Laboratory data

WO3 (powder, γ, commercial powder) | measured | monoclinic angle β 91 °